compound, source, density [g/cm³]
"Fe3(PO4)O3 (R3m, 298 K)", experimental, 4.06
(NH4)2SO4 (303 K), experimental, 1.7637
Na (at STP), experimental, 0.971
"LiAlSi2O6 (β-spodumene (keatite type), given as specific gravity)", experimental, 2.4